Measured properties

Measurements on Al2O3 (whisker, along its axis, average) yield a Young's modulus of 414 GPa.
Measurements on Te0.21Se0.79 (amorphous) yield a Young's modulus of 11.54 GPa.
Measurements on Fe (Im-3m, bcc) yield a Young's modulus of 211.4 GPa.
Measurements on Sc2O3 (873 K) yield a Young's modulus of 173 GPa.
Measurements on NbC (1503 K) yield a Young's modulus of 470 GPa.
Measurements on Sc (P63/mmc, close-packed hexagonal) yield a Young's modulus of 79.3 GPa.
Measurements on ZnO (ceramic, hexagonal, polycrystal average computed from measured single-crystal data, 293 K) yield a Young's modulus of 122 GPa.
Measurements on SiC (673 K) yield a Young's modulus of 379 GPa.
By experiment, one obtains for TiB2 (polycrystal, approximate, sintered compact, 298 K) a Young's modulus of 530 GPa.
Measurements on SiC (ceramic, indicative value) yield a Young's modulus of 420 GPa.
Measurements on Ti0.525Ni0.475 (amorphous, film, approximate value) yield a Young's modulus of 93 GPa.
By experiment, one obtains for K2Al4(Al2Si6O20)(OH)4 (muscovite, natural mica sheet) a Young's modulus of 172.3 GPa.